For CrBe₁₂, the band gap is zero.

Cr₂O₃ exhibits a band gap of 3.4 eV.